Researchers measured MgAl2O4 (spinel, 298 K) and found that its linear thermal expansion coefficient is 7.8 10⁻⁶/K.

When Cu (fcc, 90 K) is measured, the linear thermal expansion coefficient is 9.5 10⁻⁶/K.

When LiYF4 (I41/a, scheelite, along a) is measured, the linear thermal expansion coefficient is 14.3 10⁻⁶/K.

Researchers measured LaB4 (P4/mbm, UB4 type, mean from 298 K to 773-973 K, along c) and found that its linear thermal expansion coefficient is 8.36 10⁻⁶/K.

Researchers measured Y4Al2O9 (ceramic, monoclinic, 300 to 1546 K) and found that its linear thermal expansion coefficient is 8.91 10⁻⁶/K.

Researchers measured Mo (2000 K) and found that its linear thermal expansion coefficient is 9.3 10⁻⁶/K.

Researchers measured SiO2 (amorphous, glass, 200 K) and found that its linear thermal expansion coefficient is -0.13 10⁻⁶/K.

Researchers measured Be3Al2Si6O18 (beryl, along c, 298 K) and found that its linear thermal expansion coefficient is -1.29 10⁻⁶/K.

When Se (trigonal, in the basal plane, 300 K) is measured, the linear thermal expansion coefficient is 69 10⁻⁶/K.

When SiO2 (amorphous, fused quartz, 273 to 373 K) is measured, the linear thermal expansion coefficient is 0.5 10⁻⁶/K.

When U (along a, 900 K) is measured, the linear thermal expansion coefficient is 54.7 10⁻⁶/K.

Researchers measured MgO (ceramic, cubic, 293 to 1270 K) and found that its linear thermal expansion coefficient is 14 10⁻⁶/K.

When Te (film, polycrystalline, 313 K) is measured, the linear thermal expansion coefficient is 16.75 10⁻⁶/K.

Researchers measured P2O5 (amorphous) and found that its linear thermal expansion coefficient is 14 10⁻⁶/K.

Researchers measured Mo (298 to 373 K) and found that its linear thermal expansion coefficient is 5.49 10⁻⁶/K.

Researchers measured Fe (rounded to one significant figure) and found that its linear thermal expansion coefficient is 10 10⁻⁶/K.

Researchers measured Mg2Si2O6 (clinoenstatite, along b, 293 to 973 K) and found that its linear thermal expansion coefficient is 13.4 10⁻⁶/K.

Researchers measured Fe (electrolytic iron, mean from 0 C, 273 to 473 K) and found that its linear thermal expansion coefficient is 12.6 10⁻⁶/K.

When La3Ga5.5Ta0.5O14 (langasite type, along c) is measured, the linear thermal expansion coefficient is 3.83 10⁻⁶/K.

Researchers measured Al0.9986Mo0.0014 (rapidly quenched foil, 0.5 wt% Mo, 673 K) and found that its linear thermal expansion coefficient is 23.34 10⁻⁶/K.

When Zr (in the basal plane, 473 K) is measured, the linear thermal expansion coefficient is 6.05 10⁻⁶/K.

When Ni (693 to 1263 K) is measured, the linear thermal expansion coefficient is 17.1 10⁻⁶/K.

When HfB2 (ceramic, mean up to the stated temperature) is measured, the linear thermal expansion coefficient is 5.5 10⁻⁶/K.

When ZrB2 (P6/mmm, AlB2 type, 298 to 1773 K) is measured, the linear thermal expansion coefficient is 6.98 10⁻⁶/K.

Researchers measured TiC (stated for above 1273 K) and found that its linear thermal expansion coefficient is 8.31 10⁻⁶/K.

Researchers measured Ca2Th(Si8O20) (tetragonal, along c, 573 K) and found that its linear thermal expansion coefficient is 1.1 10⁻⁶/K.

Researchers measured Pu (Im-3m, polycrystal, ϵ, mean over phase range, on cooling) and found that its linear thermal expansion coefficient is 25.6 10⁻⁶/K.

Researchers measured Sn (along c, 293 K) and found that its linear thermal expansion coefficient is 30.5 10⁻⁶/K.

When LiAlSiO4 (β-eucryptite, along c, 293 to 1273 K) is measured, the linear thermal expansion coefficient is -17.6 10⁻⁶/K.

When Zr (polycrystal, reactor grade, low Hf, 373 K) is measured, the linear thermal expansion coefficient is 5.58 10⁻⁶/K.

When Mg (P63/mmc, hcp (A3), mean, 293 to 773 K) is measured, the linear thermal expansion coefficient is 29.5 10⁻⁶/K.

Researchers measured Al2(MoO4)3 (orthorhombic Sc2(WO4)3 type, along b, 523 to 923 K) and found that its linear thermal expansion coefficient is 7.34 10⁻⁶/K.